composition & method & resistivity [μΩ cm] \\
\hline
Pd (ideal, residual resistivity subtracted, 295 K) & experiment & 10.55 \\
W (Im-3m, bcc) & experiment & 4.9 \\
SN (conductivity, polymeric (SN)x, fibrous crystal, along b, 290 K) & experiment & 667 \\
W (273 K) & experiment & 4.91 \\
Cu0.951Zn0.049 (95 wt% Cu, 100 K) & experiment & 1.54 \\
Mg & experiment & 4.55 \\
V (78.2 K) & experiment & 2.3 \\
Cd (293 K) & experiment & 6.6 \\
Ta (polycrystal, 99.96% purity, 293 K) & experiment & 12.5 \\
Pt0.697Ir0.303 (annealed, composition converted from wt%, 273.15 K) & experiment & 35 \\
TaN (ε, hexagonal B35) & experiment & 128 \\
Mg (600 K) & experiment & 9.53 \\
Pb (Fm-3m, fcc) & experiment & 21.7 \\
Sm (ideal, residual resistivity subtracted, 295 K) & experiment & 99 \\
C8K (electrical conductivity, graphite intercalation compound, in the basal plane, 300 K) & experiment & 10.5 \\
Sn (foil) & experiment & 11.2 \\
Sb (293 K) & experiment & 37.6 \\
Au2Al (orthorhombic) & experiment & 13.1 \\
W & experiment & 5.501 \\
Cu0.284Ni0.716 (polycrystal, 273 K) & experiment & 40.19 \\
Rh & experiment & 4.61 \\
LaSe & experiment & 54.1 \\
Be (hcp, 293 K) & experiment & 4 \\
Cu0.0304Au0.9696 (300 K) & experiment & 3.62 \\
Fe (unalloyed iron, rounded value) & experiment & 10 \\
Zn (P63/mmc, hcp, along c, 293 K) & experiment & 6.06 \\
W (bcc, 2000 K) & experiment & 55.7 \\
Ca (electrical conductivity, high-purity, approximate, 300 K) & experiment & 3.16 \\
Ag0.899Pd0.101 (300 K) & experiment & 5.98 \\
Eu (bcc, 298 K) & experiment & 81 \\
Mo2C & experiment & 96 \\
Cr (300 K) & experiment & 12.3 \\